Laboratory data

[measured] B2O3: heat of fusion = 24.48 kJ/mol
[measured] Na2CO3: heat of fusion = 28.03 kJ/mol
[measured] Ir: heat of fusion = 41.3 kJ/mol
[measured] Na2WO4: heat of fusion = 23.85 kJ/mol
[measured] Na0.285Pb0.715 (β): heat of fusion = 7.1 kJ/mol
[measured] K (internal energy change at 1 bar): heat of fusion = 2.365 kJ/mol
[measured] Sb: heat of fusion = 19.57 kJ/mol
[measured] ZnCl2: heat of fusion = 10.2 kJ/mol
[measured] Al2Cu: heat of fusion = 37.8 kJ/mol
[measured] Bi: heat of fusion = 10.6 kJ/mol